According to lab measurements, Li2PtF6 (P42/mnm, trirutile) has a unit cell of a = 4.65 Å, c = 9.14 Å.
In the laboratory, ZnO (P63mc, film, wurtzite, spray pyrolysis on glass, 0.1 M precursor, 103 nm thick, 298 K) shows a unit cell of c = 5.201 Å.
According to lab measurements, NbN has a unit cell of a = 4.41 Å.
In the laboratory, Fe (cubic) shows a unit cell of a = 2.9 Å.
According to lab measurements, Zn5In2S8 (hexagonal) has a unit cell of a = 3.85 Å.
According to lab measurements, InTeI (monoclinic) has a unit cell of a = 8.42 Å, b = 7.73 Å, c = 7.44 Å.
According to lab measurements, MgAl0.4Mn1.6O4 (powder, cubic spinel) has a unit cell of a = 8.28 Å.
In the laboratory, Ti (β) shows a unit cell of a = 3.307 Å.
In the laboratory, TaB2 (P6/mmm, C32, 73 at% B, quenched) shows a unit cell of a = 3.065 Å, c = 3.283 Å.
According to lab measurements, Cu6Zn3As4S12 (R3, nowackiite) has a unit cell of a = 13.44 Å, c = 9.17 Å.
In the laboratory, ZnSO4(H2O)7 (goslarite, epsomite type) shows a unit cell of a = 11.779 Å, b = 12.05 Å, c = 6.822 Å.
According to lab measurements, Cs7Ni4F15 has a unit cell of a = 7.872 Å, b = 10.897 Å, c = 11.495 Å.
In the laboratory, Ho3Fe5O12 (Ia-3d, garnet, 298 K) shows a unit cell of a = 12.37 Å.
In the laboratory, TeO2 (tetragonal) shows a unit cell of a = 4.81 Å, c = 7.613 Å.
According to lab measurements, K3C60 (Fm-3m, fcc, cryolite structure) has a unit cell of a = 14.24 Å.
In the laboratory, Fe16.1Cr6.9C4.5B1.5 (Fm-3m, Cr23C6 type, minimum of lattice parameter in solid solution series, at 30 mol% Cr-carboboride) shows a unit cell of a = 10.55 Å.
In the laboratory, SrF2 (298 K) shows a unit cell of a = 5.798 Å.
According to lab measurements, NH4H2PO4 (tetragonal cell, near the 148 K transition, 147 K) has a unit cell of a = 7.471 Å, c = 7.537 Å.
According to lab measurements, Pd1.75MnSb has a unit cell of a = 6.381 Å.
In the laboratory, La (P63/mmc, double hcp, 566 K) shows a unit cell of a = 3.775 Å, c = 12.227 Å.
According to lab measurements, N2O2 (monoclinic, 98 K) has a unit cell of a = 5.811 Å, b = 3.96 Å, c = 6.55 Å.
According to lab measurements, MgNH4P3O9 (benitoite type) has a unit cell of a = 6.698 Å, c = 9.831 Å.
According to lab measurements, Sr9Ni7O21 (R-3c) has a unit cell of a = 9.524 Å, c = 36.008 Å.
In the laboratory, FeYC2 (tetragonal) shows a unit cell of a = 10.65 Å, c = 8.6 Å.